Measured properties

Gd2O3 (Ia-3, cubic, Mn2O3 type) | measured | density 7630 kg/m³
K2CrO4 (291 K) | measured | density 2732 kg/m³